Values from experiment

In the laboratory, MnS (β, cubic, for Mn) shows an ordered moment of 5 μB. According to lab measurements, Fe4N (Pm-3m, γ', Fe(II) face-centre site, neutron or hyperfine field, for Fe) has an ordered moment of 2.01 μB.